{"formula": "Al0.042Cr0.109Ni0.849 (austenitic (fcc), ternary interdiffusion, diagonal coefficient, solvent as dependent component, for Al, 1373 K)", "source": "lab-measured", "diffusion coefficient [cm²/s]": 5e-11}
{"formula": "Fe0.96Zn0.04 (Im-3m, α, chemical interdiffusion coefficient, for Zn, 1169 K)", "source": "lab-measured", "diffusion coefficient [cm²/s]": 1.62e-10}
{"formula": "Ag (for Ag, 1209 K)", "source": "lab-measured", "diffusion coefficient [cm²/s]": 4.61e-09}
{"formula": "LiGa (β, 50.0 at.% Li, for Li, 298 K)", "source": "lab-measured", "diffusion coefficient [cm²/s]": 8.5e-07}